Experimental results

composition, source, elastic constant C33 [GPa]
"CaCO3 (R-3c, calcite)", measured, 81.1
"LiIO3 (α, hexagonal, 293 K)", measured, 57
Zn, measured, 61.8
"Re (P63/mmc, hcp)", measured, 683
"NaNO3 (R-3c, nitratine, 298 K)", measured, 34.9
YNi2B2C (300 K), measured, 261
MgSiO3 (orthorhombic perovskite), measured, 437
Ti, measured, 180.7
Al2O3 (α), measured, 502
"SiO2 (quartz, 293 K)", measured, 107.2
CdSe (hexagonal), measured, 83.6
BaTiO3, measured, 151
SiO2 (quartz), measured, 107
BaTiO3, measured, 165
Mg, measured, 66.45
"Hg (R-3m, α-Hg, 83 K)", measured, 50.5